Measured properties

In the laboratory, TiAl (γ) shows an elastic constant C13 of 75 GPa.
According to lab measurements, SiO2 (α-quartz) has an elastic constant C13 of 12 GPa.
In the laboratory, Zn (P63/mmc, hcp, 295 K) shows an elastic constant C13 of 53 GPa.
In the laboratory, TiB2 (P6/mmm, hexagonal) shows an elastic constant C13 of 93 GPa.
In the laboratory, Hf (hexagonal, 298 K) shows an elastic constant C13 of 66 GPa.
In the laboratory, Pb0.988(Ti0.48Zr0.52)0.976Nb0.024O3 (ceramic, poled ceramic, constant field) shows an elastic constant C13 of 75 GPa.
In the laboratory, In (bct, 300 K) shows an elastic constant C13 of 41 GPa.
According to lab measurements, Mg (hexagonal, isothermal, 293 K) has an elastic constant C13 of 21 GPa.
In the laboratory, HgS (cinnabar) shows an elastic constant C13 of 8.7 GPa.
In the laboratory, ZnO (P63mc, film, wurtzite, film on Si substrate) shows an elastic constant C13 of 118 GPa.
In the laboratory, Gd (P63/mmc, α, hcp, adiabatic, 298 K) shows an elastic constant C13 of 21 GPa.
According to lab measurements, Hg (trigonal, solid mercury) has an elastic constant C13 of 30 GPa.